Experimental results

Q: What bulk modulus has been measured for RbTi2(PO4)3 (R-3c)?
A: 104 GPa.

Task: give the experimental result for Pd81Si19 (amorphous).
Answer: bulk modulus 182.6 GPa

Task: give the experimental result for NaCl.
Answer: bulk modulus 28 GPa

Task: give the experimental result for SiO2 (amorphous, adiabatic).
Answer: bulk modulus 36 GPa

Q: What bulk modulus has been measured for CaTiO3 (perovskite, adiabatic, Voigt-Reuss-Hill average, 298 K)?
A: 177 GPa.

Q: What bulk modulus has been measured for Pb5(SiO4)(VO4)2 (hexagonal, adiabatic, Hill average of single-crystal stiffnesses, 298 K)?
A: 48.4 GPa.

Task: give the experimental result for Mg0.9865In0.0135 (hexagonal, derived from measured stiffnesses, Voigt and Reuss averages equal, 298 K).
Answer: bulk modulus 35.7 GPa

Task: give the experimental result for NaCl (from single-crystal elastic constants, 298 K).
Answer: bulk modulus 25.1 GPa